Experimental results

formula & method & refractive index \\
\hline
K4Ce(SO4)4(H2O)3 (at 589 nm, middle principal value) & experiment & 1.561 \\
NaPO3 (amorphous, at 589 nm, Graham's salt) & experiment & 1.482 \\